## NaBr (n=1 Frenkel exciton)
Lab-measured results
exciton binding energy: 0.4 eV

## Kr (solid, Frenkel exciton ground state, gap minus absorption line, 20 K)
Lab-measured results
exciton binding energy: 1.5 eV

## Ar (solid, n = 1 exciton, including central cell correction, 20 K)
Lab-measured results
exciton binding energy: 2.1 eV

## CuAlS2 (A exciton)
Lab-measured results
exciton binding energy: 0.032 eV

## LiF (exciton Rydberg, Wannier model)
Lab-measured results
exciton binding energy: 1.6 eV

## SnO2 (P42/mnm, rutile, Rydberg of series n = 2 to 5, 1.3 K)
Lab-measured results
exciton binding energy: 0.033 eV

## Kr (solid, n=1 Frenkel exciton)
Lab-measured results
exciton binding energy: 1.5 eV